Table 4. Gap of some solids
Material	Eg (eV)
Ba3Si6O12N2	5.25
MgSiN2	5.6